| Compound | Band gap (eV) |
|---|---|
| CrO3 | 2.0 |
| AgNbO3 | 2.8 |